Experimental results

## Si3N4 (beta, 298 to 1073 K)
Lab-measured results
linear thermal expansion coefficient: 2.3 10⁻⁶/K

## SiO2 (amorphous, fused silica)
Lab-measured results
linear thermal expansion coefficient: 0.7 10⁻⁶/K

## MgO (773 K)
Lab-measured results
linear thermal expansion coefficient: 14 10⁻⁶/K

## Fe0.905Co0.095 (provisional evaluated values, well-annealed alloy, 10 wt% Co, 1100 K)
Lab-measured results
linear thermal expansion coefficient: 15 10⁻⁶/K

## Cr2O3 (mean)
Lab-measured results
linear thermal expansion coefficient: 7.3 10⁻⁶/K

## SiO2 (amorphous, 293 K)
Lab-measured results
linear thermal expansion coefficient: 0.47 10⁻⁶/K

## Pb (chemical lead, commercial purity, 183 to 292 K)
Lab-measured results
linear thermal expansion coefficient: 26 10⁻⁶/K

## MnCo2O4 (spinel, listed for 800 °C)
Lab-measured results
linear thermal expansion coefficient: 9.7 10⁻⁶/K

## Al2O3 (R-3c, corundum, ruby, Cr-doped, along c)
Lab-measured results
linear thermal expansion coefficient: 5.3 10⁻⁶/K

## Ni3Si (film, average for polycrystalline thin film)
Lab-measured results
linear thermal expansion coefficient: 9 10⁻⁶/K

## Ir (293 K)
Lab-measured results
linear thermal expansion coefficient: 6.8 10⁻⁶/K

## TaC0.99 (Fm-3m, B1, 298 K)
Lab-measured results
linear thermal expansion coefficient: 6.3 10⁻⁶/K

## SiC (ceramic, α, sintered, 973 to 1773 K)
Lab-measured results
linear thermal expansion coefficient: 6.1 10⁻⁶/K

## BeO (nominal average)
Lab-measured results
linear thermal expansion coefficient: 10 10⁻⁶/K

## Al6Si2O13 (ceramic, mullite, average of a, b and c axes, 1573 to 1873 K)
Lab-measured results
linear thermal expansion coefficient: 7.2 10⁻⁶/K

## Mo5SiB2 (T2, tetragonal, 1573 K)
Lab-measured results
linear thermal expansion coefficient: 8.5 10⁻⁶/K

## Cu (polycrystal, 99.99% oxygen-free copper, as-manufactured rod, 293 K)
Lab-measured results
linear thermal expansion coefficient: 18 10⁻⁶/K

## Au0.798Pt0.202 (composition converted from wt%, 373 K)
Lab-measured results
linear thermal expansion coefficient: 11 10⁻⁶/K

## LiYF4 (along c, 300 K)
Lab-measured results
linear thermal expansion coefficient: 10 10⁻⁶/K

## Hf (averaged over directions, 300 K)
Lab-measured results
linear thermal expansion coefficient: 6 10⁻⁶/K

## NaCl (75 K)
Lab-measured results
linear thermal expansion coefficient: 19 10⁻⁶/K

## Se (grey, 293 to 373 K)
Lab-measured results
linear thermal expansion coefficient: 37 10⁻⁶/K

## CrSi2 (along c, 293 to 873 K)
Lab-measured results
linear thermal expansion coefficient: 7.4 10⁻⁶/K

## Al (293 K)
Lab-measured results
linear thermal expansion coefficient: 23 10⁻⁶/K

## Al2O3 (whiskers)
Lab-measured results
linear thermal expansion coefficient: 7.7 10⁻⁶/K

## B2O3 (amorphous, glass with 0.01 mol% Na2O, 293 to 423 K)
Lab-measured results
linear thermal expansion coefficient: 15 10⁻⁶/K

## ZrC (293 to 2073 K)
Lab-measured results
linear thermal expansion coefficient: 8.1 10⁻⁶/K

## Zn (298 K)
Lab-measured results
linear thermal expansion coefficient: 28 10⁻⁶/K

## Fe2O3
Lab-measured results
linear thermal expansion coefficient: 12 10⁻⁶/K

## Ga2O3
Lab-measured results
linear thermal expansion coefficient: 7 10⁻⁶/K

## K2Si4O9 (amorphous)
Lab-measured results
linear thermal expansion coefficient: 11 10⁻⁶/K

## CaGeO3 (perovskite, along b, 520 to 673 K)
Lab-measured results
linear thermal expansion coefficient: 12 10⁻⁶/K